Reported measurements

| compound | diffusion prefactor D0 [cm²/s], measured |
|---|---|
| Fe (dilute, paramagnetic range below 911 C, for Si, 1033 to 1184 K) | 0.717 |
| Sn (I41/amd, β, for Sn, in the basal plane) | 21 |
| Cr0.049Ni0.951 (polycrystal, for Ni, 1223 to 1523 K) | 0.15 |
| Fe (from 700 C to Curie temperature, for Ag) | 230 |
| Cu (Fm-3m, fcc, for D) | 0.0062 |
| Fe (α, paramagnetic-state value, magnetic effect separated, for Co) | 2.76 |
| Ca5(PO4)3Cl (chlorapatite, 3He, natural meteoritic sample, proton-bombarded, for He) | 0.064 |
| SiO2 (amorphous, film, for K) | 0.0008 |
| Ni (for H, 631 to 1726 K) | 0.0069 |
| Fe (Im-3m, α (bcc), for C) | 0.008 |
| Mo (polycrystal, for U, 1773 to 2273 K) | 0.0076 |
| KCl (Fm-3m, NaCl type, for K, 863 to 1013 K) | 137 |